Al | experimental | heat capacity 25 J/(mol K)
NaNO3 (298 K) | experimental | heat capacity 93 J/(mol K)
Au (298 K) | experimental | heat capacity 25 J/(mol K)
Zn (from polynomial fit against temperature, 298 K) | experimental | heat capacity 25 J/(mol K)